Reported measurements

[measured] Se (gray Se, 293 K): density = 4.79 g/cm³
[measured] W2B: density = 17.13 g/cm³
[measured] MnI2 (P-3m1): density = 5.01 g/cm³
[measured] Pd11As2Te2 (Fd-3m, törnroosite, calculated from X-ray cell, natural composition with minor Sn, Sb, Pt): density = 11.205 g/cm³
[measured] KLiMn2Si4O12 (C2/m, norrishite 1M, calculated from X-ray cell): density = 3.21 g/cm³
[measured] MgSb2O6(H2O)12 (hexagonal): density = 2.6 g/cm³
[measured] U (Im-3m, γ, bcc, high-temperature phase, stable above 1049 K): density = 18.06 g/cm³
[measured] Ba3Sn2S7 (monoclinic, directly measured density): density = 4.12 g/cm³